{"formula": "Ga (atomisation enthalpy at 298 K, 298 K)", "source": "lab-measured", "cohesive energy [kJ/mol]": 277}
{"formula": "Au (ccp, atomization enthalpy at 298.15 K, not 0 K, 298.15 K)", "source": "lab-measured", "cohesive energy [kJ/mol]": 369.4}
{"formula": "Cs (standard enthalpy of atomization at 298 K, 298 K)", "source": "lab-measured", "cohesive energy [kJ/mol]": 77}
{"formula": "MnSe (α, 0 K)", "source": "lab-measured", "cohesive energy [kJ/mol]": 697.9}
{"formula": "Na (standard enthalpy of sublimation)", "source": "lab-measured", "cohesive energy [kJ/mol]": 108}
{"formula": "Rb (heat of atomisation)", "source": "lab-measured", "cohesive energy [kJ/mol]": 82.1}
{"formula": "Na (standard enthalpy of sublimation (atomization))", "source": "lab-measured", "cohesive energy [kJ/mol]": 107.3}
{"formula": "Hg2Cl2 (enthalpy of atomisation at 298 K, 298 K)", "source": "lab-measured", "cohesive energy [kJ/mol]": 631.21}
{"formula": "PbCl2 (298 K)", "source": "lab-measured", "cohesive energy [kJ/mol]": 797.8}
{"formula": "B (atomization enthalpy at 298 K, not 0 K, 298 K)", "source": "lab-measured", "cohesive energy [kJ/mol]": 565}
{"formula": "Na (Im-3m, bcc, heat of sublimation)", "source": "lab-measured", "cohesive energy [kJ/mol]": 108.5}
{"formula": "Cs (enthalpy of atomisation at 298 K, 298 K)", "source": "lab-measured", "cohesive energy [kJ/mol]": 76.5}
{"formula": "Sn (0 K)", "source": "lab-measured", "cohesive energy [kJ/mol]": 301.3}
{"formula": "Bi (atomization enthalpy at 25 C, 298 K)", "source": "lab-measured", "cohesive energy [kJ/mol]": 209.6}
{"formula": "PbCrO4 (atomisation enthalpy at 298 K, 298.15 K)", "source": "lab-measured", "cohesive energy [kJ/mol]": 2519.2}
{"formula": "Ta (Im-3m, bcc, enthalpy of formation of monatomic gas)", "source": "lab-measured", "cohesive energy [kJ/mol]": 782}
{"formula": "Zn (standard enthalpy of atomization, 298 K)", "source": "lab-measured", "cohesive energy [kJ/mol]": 130}
{"formula": "Rb (Im-3m, bcc, standard sublimation enthalpy)", "source": "lab-measured", "cohesive energy [kJ/mol]": 86}
{"formula": "Pd (enthalpy of atomization at 298 K, 298 K)", "source": "lab-measured", "cohesive energy [kJ/mol]": 390}
{"formula": "U (standard enthalpy of atomisation)", "source": "lab-measured", "cohesive energy [kJ/mol]": 533}
{"formula": "Pt (fcc, heat of sublimation)", "source": "lab-measured", "cohesive energy [kJ/mol]": 565.3}
{"formula": "Lu (standard enthalpy of atomisation from the element's standard state, not 0 K energy)", "source": "lab-measured", "cohesive energy [kJ/mol]": 428}
{"formula": "Ca (atomization enthalpy at 0 K, 0 K)", "source": "lab-measured", "cohesive energy [kJ/mol]": 178}
{"formula": "BaSO4 (enthalpy of atomisation at 298 K, 298.15 K)", "source": "lab-measured", "cohesive energy [kJ/mol]": 2929}